Measurements on AlI3 yield a melting point of 188 °C. By experiment, one obtains for VO (cubic) a melting point of 1790 °C. Measurements on WB (β, orthorhombic) yield a melting point of 2665 °C. By experiment, one obtains for TlMnF3 (Pm-3m, cubic perovskite, approximate) a melting point of 820 °C. By experiment, one obtains for Mg(NO3)2(H2O)6 a melting point of 90 °C. Measurements on Al2O3 (approximate) yield a melting point of 2040 °C. By experiment, one obtains for CdF2 a melting point of 1048 °C. Measurements on Ba3B2O6 yield a melting point of 1383 °C. By experiment, one obtains for Pt0.779Rh0.221 a melting point of 1865 °C. By experiment, one obtains for Si (approximate) a melting point of 1420 °C. By experiment, one obtains for AlCl3 (sublimes at 187 C) a melting point of 193 °C. Measurements on SeO2 (under pressure) yield a melting point of 340 °C. Measurements on FeS yield a melting point of 1194 °C. Measurements on BaF2 yield a melting point of 1386 °C. By experiment, one obtains for Rb2MnCl4 a melting point of 462 °C. Measurements on TiBe12 yield a melting point of 1595 °C. By experiment, one obtains for OsF4 a melting point of 230 °C. Measurements on ZnO (P63mc, wurtzite, under pressure) yield a melting point of 1973 °C. By experiment, one obtains for PSFCl2 a melting point of -96 °C. By experiment, one obtains for Pb5Ge3O11 (congruent maximum, composition tentatively assigned) a melting point of 738 °C. Measurements on Cu2Se yield a melting point of 1100 °C. Measurements on Ca3Si2O7 (rankinite, incongruent, to Ca2SiO4 and liquid) yield a melting point of 1464 °C. By experiment, one obtains for CsI a melting point of 627 °C. Measurements on NH4TaCl6 (table footnote: melts with decomposition) yield a melting point of 304 °C.